When Fe (for Fe, 300 K) is measured, the hyperfine field is 33 T. When GdBa2Cu3O7 (Gd site, saturation value at 0 K, for Gd, 0 K) is measured, the hyperfine field is 32 T. When La2Fe14B (4f site, for La, NMR, 4.2 K) is measured, the hyperfine field is 36 T. When ErFe4B (Er site, for Er, 4.2 K) is measured, the hyperfine field is 854 T. When Fe (dilute impurity in iron host, for Pt) is measured, the hyperfine field is 128 T. Researchers measured Gd3Co11B4 (6i site, for Co, 4.2 K) and found that its hyperfine field is 1.8 T. When CuFeS2 (I-42d, powder, chalcopyrite, for Fe, 298 K) is measured, the hyperfine field is 35 T. When Fe (film, second layer and deeper of 21-monolayer Fe(110) on W(110), for Fe) is measured, the hyperfine field is 33 T. Researchers measured Gd1.85Sr0.15Cu0.95Fe0.05O4 (polycrystal, T', D site (interstitial oxygen), for Fe, 15 K) and found that its hyperfine field is 49 T. When HgCr2Se4 (Fd-3m, spinel, Cd impurity probe on B (Cr) site, for Cd, 77 K) is measured, the hyperfine field is 23 T. Researchers measured TbMn6Sn5.4Ga0.6 (Sn-2c site, moments perpendicular to c, for Sn, 200 K) and found that its hyperfine field is 27 T. When Fe2O3 (hematite, corrosion deposit, for Fe, 298 K) is measured, the hyperfine field is 52 T.